Laboratory data

Pt0.949Ir0.051 (composition converted from weight percent) | experimental | density 21.49 g/cm³
Ni0.875Cu0.10Co0.025Mn0.035Fe1.9O4 (ceramic, X-ray density) | experimental | density 5.34 g/cm³